Laboratory data

| compound | linear thermal expansion coefficient [10⁻⁶/K], measured |
|---|---|
| Cr2AlC (211 MAX phase, along a) | 13 |
| KI (313 K) | 43 |
| NbN (Fm-3m, cubic B1, 273 to 1273 K) | 10 |
| ZnS (P63mc, wurtzite, along c, 298 K) | 4.4 |
| Mg2Al4Si5O18 (ceramic, cordierite, isostatically pressed, from talc and kaolin, fired at 1400 C, 298 to 1273 K) | 1.3 |
| SiO2 (quartz, along c, 273 to 353 K) | 7.9 |
| Al3.92Cr0.50Si1.58O9.79 (mullite, about 10 wt% Cr2O3, along b, 573 to 1273 K) | 5.9 |
| AgInTe2 | 5.5 |
| PdO (P42/mmc, tetragonal, along a, 293 to 1023 K) | 6.7 |
| BN (ceramic, hot-pressed, parallel orientation, 298 to 1273 K) | 0.77 |
| SiC (1273 to 2673 K) | 5.7 |
| TiO1.20 (powder, cubic, quenched from 1000 C, vacancy-containing, 293 to 333 K) | 8.1 |